Experimental results

composition	electron mobility (experimental) [cm²/(V s)]
ZnSnN2 (amorphous, film, 8.4e+18 carriers per cm³, n-type, annealed at 350 °C, X-ray amorphous, nanocrystalline, Hall)	5.5
HgSe (n-type, 95 K)	55000